Measured properties

Experiments find that S (orthorhombic, indirect gap, up to 25 GPa, optical absorption, 298 K) has a pressure slope of the gap of -74 meV/GPa.